Laboratory data

In the laboratory, NH4Sc(SO4)2 (at 589 nm, least principal value) shows a refractive index of 1.56.
According to lab measurements, Al2SiO4F2 (at 589 nm, topaz, greatest principal value) has a refractive index of 1.622.